formula, source, magnetic order
PbFe0.5Nb0.5O3 (perovskite), experimental, antiferromagnetic
"Nd0.5Ca0.5MnO3 (Pnma, orthorhombic perovskite, Mn sublattice, ferromagnetic zigzag chains coupled antiferromagnetically)", experimental, antiferromagnetic
"MnCO3 (rhodochrosite, canted)", experimental, antiferromagnetic
FeNb2O6 (Pbcn), experimental, antiferromagnetic
"HoN (Fm-3m, powder, NaCl type)", experimental, ferromagnetic
"Sr2Fe0.95Sc0.05ReO6 (Immm, powder)", experimental, ferrimagnetic
UPt3 (weak small-moment order), experimental, antiferromagnetic
"TbMn2 (cubic, spiral)", experimental, antiferromagnetic
U0.8Th0.2Sb2, experimental, antiferromagnetic
"Pr (P63/mmc, double hcp, sinusoidal, moments normal to c)", experimental, antiferromagnetic
ErCrO3 (perovskite), experimental, antiferromagnetic
Mn3O(SeO3)3, experimental, antiferromagnetic